CaCO3 (R-3c, calcite) | lab-measured | static permittivity 7.5
Zr0.7Zn0.1Ta0.2TiO4 (ceramic, microwave frequency) | lab-measured | static permittivity 42.5
Al2O3 (ceramic) | lab-measured | static permittivity 9.7
CaCO3 (aragonite, natural crystal, Drensteinfurt, newer method, along c) | lab-measured | static permittivity 6.55
Al2O3 (film, anodic, 0.2 um capacitor dielectric) | lab-measured | static permittivity 9
PbCO3 (289 K) | lab-measured | static permittivity 18.1
Si (at 1 MHz, 77 K) | lab-measured | static permittivity 11.7
Mg1.93Ca0.07SiO4 (ceramic, at microwave frequency) | lab-measured | static permittivity 6.87
S (amorphous, static (infinite wavelength)) | lab-measured | static permittivity 3.98
BaTiO3 (approximate, field perpendicular to principal axis, along a, 298 K) | lab-measured | static permittivity 2000
H2O (ordinary ice, low-frequency limit of dipole dispersion, 273.05 K) | lab-measured | static permittivity 91.5
Cu2S (chalcocite, real part at 2.45 GHz, lossy mineral sample, 373 K) | lab-measured | static permittivity 17.14
Sr2LaLiNb2O9 (ceramic, at 8.9 GHz) | lab-measured | static permittivity 29
Ca2LaTaO6 (ceramic, at microwave frequency) | lab-measured | static permittivity 23
Ba0.5Sr0.5TiO3 (ceramic, at 1 kHz, sintered at 1420 C, 298 K) | lab-measured | static permittivity 860
LiNbO3 (unclamped, Curie temperature 1165 C, along c) | lab-measured | static permittivity 28.7